Experimental results

composition & method & hole mobility [m²/(V s)] \\
\hline
CdTe (F-43m, ZnS type, approximate value, 300 K) & experiment & 0.005 \\
C (P63/mmc, 7.2e+18 carriers per cm³, graphite, majority holes, in the basal plane, Hall, 300 K) & experiment & 0.99 \\
Bi0.95Sb0.05 (1.4e+17 carriers per cm³, undoped, T-point holes, tensor component mu33, along c, 80 K) & experiment & 1.2 \\
CdSe (300 K) & experiment & 0.01 \\
C (P63/mmc, polycrystal, 2e+18 carriers per cm³, graphite, majority holes, hot pressed and annealed, in the basal plane, Hall, 77 K) & experiment & 6.2 \\
Ge (p-type, Zn-doped, 14 K) & experiment & 8.5 \\
PbSe (Fm-3m, NaCl type, approximate value, 300 K) & experiment & 0.15 \\
CdSe (P63mc, wurtzite, highest value, Hall, 300 K) & experiment & 0.004 \\
Si (corrected for carrier velocity spread, 300 K) & experiment & 0.048 \\
Ge (Fd-3m, diamond, 293 K) & experiment & 0.23 \\